Reported measurements

| formula | band gap [eV], lab-measured |
|---|---|
| SiC (β (cubic, diamond-type)) | 2.2 |